Laboratory data

- Nd (double hexagonal): magnetic order (measured) antiferromagnetic
- CeO0.4F0.6BiS2 (low temperature, coexists with superconductivity): magnetic order (measured) ferromagnetic
- CrF3 (with weak ferromagnetism): magnetic order (measured) antiferromagnetic
- Ca3Co4O9 (polycrystal): magnetic order (measured) ferrimagnetic
- CrAs (Pnma, MnP type, double helical along c*): magnetic order (measured) antiferromagnetic
- Zn0.98V0.02O (from room-temperature hysteresis, very weak magnetisation, 298 K): magnetic order (measured) ferromagnetic
- Gd2Ni17 (P63/mmc, Th2Ni17 type): magnetic order (measured) ferrimagnetic
- YBa2Cu3O6 (undoped insulating phase, Cu spins in CuO2 planes): magnetic order (measured) antiferromagnetic
- CeMg3 (first-type AF): magnetic order (measured) antiferromagnetic
- CaCu3Fe2Re2O12 (Pn-3, A- and B-site-ordered quadruple perovskite): magnetic order (measured) ferrimagnetic
- CeAuBi2: magnetic order (measured) antiferromagnetic
- CaFeSi2O6 (hedenbergite, monoclinic pyroxene): magnetic order (measured) antiferromagnetic